Experimental results

Q: What transverse speed of sound has been measured for Al2O3 (293 K)?
A: 6.36 km/s.

Task: give the experimental result for Fe0.704Cr0.202Ni0.094 (fcc, slower shear mode, (C11-C12)/2, along [110]).
Answer: transverse speed of sound 2.052 km/s

Q: What transverse speed of sound has been measured for MgSiO3 (ilmenite, VRH aggregate from single-crystal moduli, 298 K)?
A: 5.9 km/s.

Task: give the experimental result for Sn (298 K).
Answer: transverse speed of sound 1.67 km/s

Task: give the experimental result for LiF.
Answer: transverse speed of sound 4.31 km/s

Q: What transverse speed of sound has been measured for BaSO4 (barite, isotropic polycrystalline average)?
A: 2.3 km/s.

Task: give the experimental result for KBr (polarised along [1-10], along [110], 293 K).
Answer: transverse speed of sound 2.29 km/s

Q: What transverse speed of sound has been measured for Mo?
A: 3.48 km/s.

Q: What transverse speed of sound has been measured for ZnO (along 30° rotated Y)?
A: 3.2 km/s.

Q: What transverse speed of sound has been measured for CdS (along c)?
A: 1.76 km/s.

Task: give the experimental result for Gd3Ga5O12 (garnet, Hill average of single-crystal constants, adiabatic, 293 K).
Answer: transverse speed of sound 3.528 km/s

Q: What transverse speed of sound has been measured for InSb (polarized along [1-10], along [110], 293 K)?
A: 1.61 km/s.

Task: give the experimental result for NaBi(MoO4)2 (I41/a, scheelite type, polarised along [010], along [100]).
Answer: transverse speed of sound 2.44 km/s

Q: What transverse speed of sound has been measured for YBa2Cu3O7 (ceramic, orthorhombic, sinter-forged, textured, 98% dense, polarised in ab plane, 8.5 MHz, in the basal plane)?
A: 2.7 km/s.

Q: What transverse speed of sound has been measured for WC?
A: 4.18 km/s.

Q: What transverse speed of sound has been measured for NaClO3 (cubic, polarised along [1-10], along [110], 298 K)?
A: 2.68 km/s.

Q: What transverse speed of sound has been measured for LiF (Fm-3m, rock salt, adiabatic, Hill average from single-crystal constants, 297 K)?
A: 4.285 km/s.

Task: give the experimental result for Se70Ge30 (amorphous, glass).
Answer: transverse speed of sound 1.2 km/s

Q: What transverse speed of sound has been measured for TiO2 (P42/mnm, rutile, polarised in (001) plane, along c)?
A: 5.404 km/s.

Q: What transverse speed of sound has been measured for Mg1.86Fe0.14SiO4 (olivine, displacement along [0-11], along [011])?
A: 4.569 km/s.

Task: give the experimental result for Mg1.76Fe0.24SiO4 (Pnma, olivine).
Answer: transverse speed of sound 4.8 km/s

Q: What transverse speed of sound has been measured for ZnO?
A: 3 km/s.

Q: What transverse speed of sound has been measured for Er0.4Ho0.6Rh4B4 (polycrystal)?
A: 2.8 km/s.

Q: What transverse speed of sound has been measured for Ba2NaNb5O15 (polarised along b, along a)?
A: 3.65 km/s.